## Cu2OCl2 (298 K)
Experimental results
standard entropy: 154.3 J/(mol K)

## TlCl (298 K)
Experimental results
standard entropy: 111.2 J/(mol K)

## MnO
Experimental results
standard entropy: 61.5 J/(mol K)

## SrWO4 (I41/a, tetragonal, 298 K)
Experimental results
standard entropy: 138 J/(mol K)

## (ZrO2)0.9030(Y2O3)0.0970 (ceramic, cubic, assuming zero entropy at 0 K, 298.15 K)
Experimental results
standard entropy: 57.16 J/(mol K)

## Al2O3 (R-3c, α, 298 K)
Experimental results
standard entropy: 50.49 J/(mol K)

## Mn3(AsO4)2 (298.15 K)
Experimental results
standard entropy: 319.62 J/(mol K)

## UO2SO4(H2O)3 (298 K)
Experimental results
standard entropy: 263.6 J/(mol K)

## Fe2SiO4 (fayalite, 298 K)
Experimental results
standard entropy: 148.1 J/(mol K)

## YbCl3(H2O)6 (298 K)
Experimental results
standard entropy: 393 J/(mol K)

## HgCl2 (orthorhombic)
Experimental results
standard entropy: 146 J/(mol K)

## PbO (298 K)
Experimental results
standard entropy: 65.3 J/(mol K)

## NaClO3 (P213, G0_3, 298 K)
Experimental results
standard entropy: 123 J/(mol K)

## FeS2 (marcasite, 298 K)
Experimental results
standard entropy: 53.9 J/(mol K)

## LiCl(H2O) (298 K)
Experimental results
standard entropy: 103.8 J/(mol K)

## CaF2
Experimental results
standard entropy: 68.87 J/(mol K)